What is the forbidden gap of ThC? It has none, as it is a metal. Th2C3 has no forbidden gap: it is a metal.